{"formula": "Au3SrGe (P4/nmm, P4/nmm superstructure of CeMg2Si2 type, along c)", "source": "lab-measured", "linear thermal expansion coefficient [10⁻⁶/K]": -15.7}
{"formula": "FeF2 (tetragonal, along c, 298 K)", "source": "lab-measured", "linear thermal expansion coefficient [10⁻⁶/K]": -0.27}
{"formula": "C (Fd-3m, diamond, mean over 0 to 100 °C, 273.15 to 373.15 K)", "source": "lab-measured", "linear thermal expansion coefficient [10⁻⁶/K]": 1.3}
{"formula": "GaN (P63mc, wurtzite, bulk, along c, 700 to 750 K)", "source": "lab-measured", "linear thermal expansion coefficient [10⁻⁶/K]": 6.1}